Measured properties

[experimental] Pb2Mn1.2Fe0.8Si2O9 (kentrolite): unit cell = a = 6.995 Å, b = 11.054 Å, c = 10.001 Å
[experimental] CaAl4 (I4/mmm, BaAl4 type): unit cell = a = 4.36 Å
[experimental] ZnSnAs2 (F-43m, zincblende, Zn and Sn statistically distributed): unit cell = a = 5.851 Å
[experimental] Co5Si2B (I4/mcm): unit cell = a = 8.62 Å, c = 4.25 Å
[experimental] BaSnO3 (perovskite): unit cell = a = 4.117 Å
[experimental] Ta6S (monoclinic): unit cell = a = 14.158 Å, b = 5.284 Å, c = 14.789 Å
[experimental] CaF2: unit cell = a = 5.45 Å
[experimental] U3Cu3Sn4 (I-43d, polycrystal, Y3Au3Sb4 type): unit cell = a = 9.522 Å
[experimental] Ni0.498Al0.502 (cubic, 298 K): unit cell = a = 2.887 Å
[experimental] Ti0.571N0.429 (film, as deposited, compressive stress 1.25 GPa): unit cell = a = 4.257 Å
[experimental] CaTiO3 (perovskite, pseudocubic doubled cell, natural mineral (Urals)): unit cell = a = 7.645 Å
[experimental] MnSi (P213, polycrystal, B20): unit cell = a = 4.559 Å
[experimental] Li2MnBr4 (Fd-3m, powder, modified Zr3S4 type, 623 K): unit cell = a = 11.237 Å
[experimental] Cs2SnI2Cl2 (I4/mmm, 293 K): unit cell = a = 5.59 Å, b = 5.59 Å, c = 18.898 Å
[experimental] FeTiO3 (R-3, ilmenite, 298 K): unit cell = a = 5.093 Å, c = 14.055 Å
[experimental] TmCr3S6 (orthorhombic): unit cell = a = 12.72 Å, b = 10.84 Å, c = 10.48 Å